{"formula": "GaN (P63mc, wurtzite)", "source": "measured", "piezoelectric coefficient e33 [C/m²]": 0.65}
{"formula": "K0.8Na0.2NbO3 (orthorhombic, poled along [001]C, multidomain, 298 K)", "source": "measured", "piezoelectric coefficient e33 [C/m²]": 12}
{"formula": "(Pb0.85Nd0.10)(Ti0.99Mn0.01)O3 (ceramic, poled, 298 K)", "source": "measured", "piezoelectric coefficient e33 [C/m²]": 8.8}
{"formula": "SiC (P63mc, 6H, 300 K)", "source": "measured", "piezoelectric coefficient e33 [C/m²]": 0.2}
{"formula": "LiTaO3 (trigonal)", "source": "measured", "piezoelectric coefficient e33 [C/m²]": 1.9}
{"formula": "BaTiO3 (ceramic, poled, sample I, 298 K)", "source": "measured", "piezoelectric coefficient e33 [C/m²]": 19}
{"formula": "BaTiO3 (ceramic, poled ceramic, poling along axis 3)", "source": "measured", "piezoelectric coefficient e33 [C/m²]": 18}
{"formula": "LiTaO3", "source": "measured", "piezoelectric coefficient e33 [C/m²]": 1.7}